Researchers measured Pb4Ag3CuSb12S24 (nakaseite) and found that its density is 5.3 g/cm³. When BeAl2O4 (chrysoberyl, flux-grown synthetic alexandrite) is measured, the density is 3.73 g/cm³.